Experiments find that Bi2S3 (polycrystal, 2p1/2, matrix of sample with 0.25 wt% FeCoNi added, Cl-doped, for S) has a core-level binding energy of 162 eV.
Experiment gives SnO2 (P42/mnm, film, rutile, 3d5/2, film from annealed nanoparticle colloid, for Sn) a core-level binding energy of 486.8 eV.
Experiments find that Ni(OH)2 (β, 2p3/2, flakes coated with amorphous VOx, for Ni) has a core-level binding energy of 855.65 eV.
Experiments find that Cu (2p3/2, Fermi level reference, for Cu) has a core-level binding energy of 932.53 eV.
Experiments find that TiO2 ((100) face, 1s, air-exposed surface, for O) has a core-level binding energy of 530.2 eV.
Experiments find that MnO2 (β, O 1s, relative to Fermi level, for O) has a core-level binding energy of 529.6 eV.
Experiments find that Ge (2s, from valence band top, for Ge) has a core-level binding energy of 1414.6 eV.
Experiment gives Au (4p1/2, for Au) a core-level binding energy of 642.7 eV.
Experiments find that Al (1s, for Al) has a core-level binding energy of 1558.2 eV.
Experiment gives Lu (3d5/2, for Lu) a core-level binding energy of 1589.7 eV.
Experiments find that In43.40Sn4.18O52.41 (film, Sn 3d5/2, tin-doped indium oxide, Ar-sputtered surface, for Sn) has a core-level binding energy of 486.2 eV.
Experiment gives Ga2O3 (1s, C 1s = 284.6 eV reference, for O) a core-level binding energy of 530.5 eV.